Reported measurements

According to lab measurements, ZrN (Fm-3m, B1) has a linear thermal expansion coefficient of 7.2 10⁻⁶/K.
In the laboratory, Er2(WO4)3 (orthorhombic, along a, 473 to 1073 K) shows a linear thermal expansion coefficient of -10 10⁻⁶/K.
According to lab measurements, Si (cubic, 293 to 1073 K) has a linear thermal expansion coefficient of 3.9 10⁻⁶/K.
In the laboratory, SiC (773 K) shows a linear thermal expansion coefficient of 5 10⁻⁶/K.
According to lab measurements, Al6Si2O13 (ceramic, mullite, 298 to 773 K) has a linear thermal expansion coefficient of 3.7 10⁻⁶/K.
According to lab measurements, Ti (commercially pure (TA2), 298 to 373 K) has a linear thermal expansion coefficient of 8.2 10⁻⁶/K.
In the laboratory, SiC (ceramic, about 98% pure, 298 to 673 K) shows a linear thermal expansion coefficient of 3.7 10⁻⁶/K.
In the laboratory, AlN (ceramic, >99.5% pure, 293 to 673 K) shows a linear thermal expansion coefficient of 4.4 10⁻⁶/K.
According to lab measurements, NaF (873 K) has a linear thermal expansion coefficient of 45 10⁻⁶/K.
According to lab measurements, Ni0.749Mn0.248Fe0.003 (polycrystal, annealed wire, 0.15-0.3 wt% Si, below 751 K phase transition, 689 K) has a linear thermal expansion coefficient of 22 10⁻⁶/K.
In the laboratory, (La0.8Sr0.2)0.95Cu0.2Fe0.8O3 (ceramic, perovskite, oxygen-deficient (3-delta), 298 to 1173 K) shows a linear thermal expansion coefficient of 11 10⁻⁶/K.
In the laboratory, AgI (P63mc, wurtzite, along c) shows a linear thermal expansion coefficient of -4 10⁻⁶/K.
In the laboratory, Th (Fm-3m, α, fcc, 873 K) shows a linear thermal expansion coefficient of 13 10⁻⁶/K.
In the laboratory, Ta2O5 (crystalline material, 300 K) shows a linear thermal expansion coefficient of 1.2 10⁻⁶/K.
In the laboratory, Nb (mean value) shows a linear thermal expansion coefficient of 7.8 10⁻⁶/K.
In the laboratory, SiO2 (amorphous, fused silica, 273 to 373 K) shows a linear thermal expansion coefficient of 0.51 10⁻⁶/K.
In the laboratory, Hg0.78Cd0.22Te (300 K) shows a linear thermal expansion coefficient of 5.1 10⁻⁶/K.
According to lab measurements, Hg (solid, along c, 100 K) has a linear thermal expansion coefficient of 43 10⁻⁶/K.
In the laboratory, As (along c, 298 K) shows a linear thermal expansion coefficient of 47 10⁻⁶/K.
In the laboratory, ZnS (298 K) shows a linear thermal expansion coefficient of 7.3 10⁻⁶/K.
In the laboratory, Pr2Ni0.8Cu0.2O4 (ceramic, apparent average in air, oxygen-nonstoichiometric, 1210 to 1280 K) shows a linear thermal expansion coefficient of 13 10⁻⁶/K.
In the laboratory, Cd (P63/mmc, hcp, along c, 273 to 373 K) shows a linear thermal expansion coefficient of 49 10⁻⁶/K.
According to lab measurements, W2C (orthorhombic) has a linear thermal expansion coefficient of 5.8 10⁻⁶/K.
According to lab measurements, BaSmCo1.9Fe0.1O6 (double perovskite, oxygen-deficient (O6-delta), low-temperature range, 303 to 773 K) has a linear thermal expansion coefficient of 19 10⁻⁶/K.
According to lab measurements, Nb0.019Ta0.981 (provisional smoothed values, annealed, 293 K) has a linear thermal expansion coefficient of 6.5 10⁻⁶/K.
According to lab measurements, Y3Fe5O12 (Ia-3d, garnet) has a linear thermal expansion coefficient of 10 10⁻⁶/K.
According to lab measurements, NaF (Fm-3m, NaCl structure, 300 K) has a linear thermal expansion coefficient of 34 10⁻⁶/K.
According to lab measurements, As0.2Se0.8 (amorphous) has a linear thermal expansion coefficient of 34 10⁻⁶/K.
In the laboratory, Fe2O3 (α, 298 to 1273 K) shows a linear thermal expansion coefficient of 12 10⁻⁶/K.
In the laboratory, BaSnO3 (Pm-3m, ceramic, cubic perovskite, 273 to 593 K) shows a linear thermal expansion coefficient of 9.3 10⁻⁶/K.
In the laboratory, Zn (approximate value) shows a linear thermal expansion coefficient of 32 10⁻⁶/K.
According to lab measurements, PbS (Fm-3m, rock-salt, 300 K) has a linear thermal expansion coefficient of 20 10⁻⁶/K.